Experimental results

Experiment gives (NH4)2SO4 (along c, 213 K) a static permittivity of 8.
Experiment gives Al2O3 (ceramic, at 1 MHz, about 99.6% pure alumina substrate) a static permittivity of 9.9.
Experiments find that BaTiO3 (ceramic, approximate, low frequency) has a static permittivity of 1500.
Experiment gives SiC (P63mc, 4H, in the basal plane) a static permittivity of 9.7.
Experiment gives PbZr0.65Ti0.35O3 (low-temperature value from linear fit of data 15 mK to 7 K, extrapolated to 0 K, 0 K) a static permittivity of 162.1.
Experiments find that MgO has a static permittivity of 9.9.
Experiment gives LiF a static permittivity of 8.3.
Experiments find that BaTiO3 (ceramic, poled, perpendicular to poling axis, constant strain (clamped)) has a static permittivity of 1260.
Experiments find that TlCl has a static permittivity of 32.3.
Experiments find that BaGa0.4Fe11.6O19 (ceramic, M-type hexaferrite, 5.1% porous, sintered with 3 wt% Bi2O3) has a static permittivity of 16.36.
Experiment gives Co2O3 a static permittivity of 9.59.
Experiment gives Si3N4 (ceramic) a static permittivity of 6.7.
Experiment gives KNbO3 (mm2, eps11, clamped, along a) a static permittivity of 34.
Experiment gives Ca2B6O11(H2O)5 (colemanite, eps11, at 1 kHz, 293 K) a static permittivity of 20.
Experiment gives Nd4Ti9O24 (ceramic, at 8.0 GHz) a static permittivity of 37.5.
Experiments find that Cd2Nb2O7 (ceramic, 218 K) has a static permittivity of 3000.
Experiment gives Ge (Fd-3m, diamond) a static permittivity of 15.36.
Experiments find that LiTaO3 (298 K) has a static permittivity of 43.
Experiments find that PbTiO3 (film, epitaxial, (001) oriented, on Pt/MgO) has a static permittivity of 97.
Experiment gives Al2O3 (film, at 1 kHz, evaporated) a static permittivity of 9.
Experiment gives Al2O3 (substrate, at 10 GHz) a static permittivity of 10.
Experiment gives Ba0.94Ca0.06Ti0.93Hf0.07O3 (ceramic, R-O phase boundary, 298 K) a static permittivity of 2050.
Experiments find that AlN (P63mc, film, wurtzite, film on stainless steel foil, along c) has a static permittivity of 10.5.
Experiment gives Sr2SmSbO6 (tetragonal, at 1 MHz) a static permittivity of 11.
Experiments find that GaAs (at 1 MHz, 298 K) has a static permittivity of 12.53.
Experiment gives Na0.5Bi4.5Ti4O15 (ceramic, bismuth layer-structured, m=4, 673 K) a static permittivity of 262.
Experiment gives CdTe (F-43m, sphalerite) a static permittivity of 11.01.
Experiment gives Ca2LaNbO6 (ceramic, microwave frequency) a static permittivity of 23.
Experiment gives BeO (ceramic, approximate, microwave) a static permittivity of 6.6.
Experiments find that HfO2 (film, approximate; 3-8 nm film on Ge by atomic oxygen beam deposition) has a static permittivity of 25.
Experiments find that Ba0.84Bi0.16Ni0.1072Ta0.0528Ti0.84O3 (ceramic) has a static permittivity of 750.
Experiment gives SrTiO3 (film, 50 nm ALD film, slightly Sr-rich, TiN and Au electrodes) a static permittivity of 95.